Values from experiment

composition & method & electron mobility [cm²/(V s)] \\
\hline
Cd0.85Mn0.15Te (film, In-doped, photoassisted MBE epilayer, x and value approximate, Hall, 200 K) & experiment & 900 \\
Ga2O3 (C2/m, film, β, polycrystalline, Sn-doped, Hall, 298 K) & experiment & 0.44 \\
ZnSe (n-type, zinc-purified, resistivity 0.1 ohm cm) & experiment & 500 \\
Cu2GeS3 (n-type, Hall, 300 K) & experiment & 3 \\
InN (film, 2e+20 carriers per cm³, hexagonal, n-type, Hall) & experiment & 132 \\
GaSb (lower (000) valley, 300 K) & experiment & 4000 \\
InP (zincblende, 300 K) & experiment & 4500 \\
ZnO (1.9e+19 carriers per cm³, In-doped, n-type, Hall, 298 K) & experiment & 41.5 \\
CdTe (n-type, grown from CdCl2 solution at 675 C, approximate) & experiment & 1040 \\
GaAs (film, 1e+14 carriers per cm³, n-type epitaxial, sample 132B, 300 K) & experiment & 6350 \\
GaN (P63mc, wurtzite, maximum (intrinsic or purest) value, 300 K) & experiment & 1000 \\
CdSe (polycrystal and single-crystal material, 300 K) & experiment & 660 \\
GaN (bulk) & experiment & 1200 \\
InP (low field, 500 K) & experiment & 3000 \\
Ag (Hall mobility, conductivity times Hall constant, Hall) & experiment & 63 \\
ZnO (film, 1e+19 carriers per cm³, undoped, n-type thin film) & experiment & 17.7 \\
EuB6 (ceramic, hot-pressed, zero porosity, single-band model, Hall, 298 K) & experiment & 59.3 \\
Ga2O3 (C2/m, film, 4e+16 carriers per cm³, β, Sn-doped, MBE on (010) Ga2O3:Mg) & experiment & 130 \\
InAs (1.5e+17 carriers per cm³, 300 K) & experiment & 20000 \\
SiC & experiment & 800 \\
ZnSe (F-43m, zincblende) & experiment & 560 \\
In2S3 (n-type) & experiment & 17.6 \\
AlP (F-43m, sphalerite, relatively high carrier concentration, 298 K) & experiment & 60 \\
GaAs (1.5e+17 carriers per cm³, epitaxial, n-type, Se, Te or Sn doped, 300 K) & experiment & 5000 \\